What is the band gap of In4S5? It is about 0.9 eV.

Cd3In2Te6 is a semiconductor. Its band gap is 1.16 eV.

For Ca2InN, the band gap is zero.

AuIn has a band gap of 0 eV. It is a metal.